Reported measurements

When LaFeAsO (powder, relative to alpha-Fe, for Fe, 4.2 K) is measured, the isomer shift is 0.59 mm/s.